Se2O5 (298 K) was studied experimentally, and its formation enthalpy equals -415.33 kJ/mol.

NaClO4 (298 K) was studied experimentally, and its formation enthalpy equals -383.3 kJ/mol.

Mn4Si7 (298 K) was studied experimentally, and its formation enthalpy equals -308.5 kJ/mol.

As measured, Al4C3 (298 K) is found to have a formation enthalpy of -195.7 kJ/mol.

MgS (Fm-3m, rocksalt, 298 K) was studied experimentally, and its formation enthalpy equals -347.2 kJ/mol.

As measured, CaF2 (298 K) is found to have a formation enthalpy of -1220 kJ/mol.

As measured, Mg3P2 (298 K) is found to have a formation enthalpy of -464 kJ/mol.

As measured, CaAl2Si2O8 (anorthite, 298 K) is found to have a formation enthalpy of -4233.5 kJ/mol.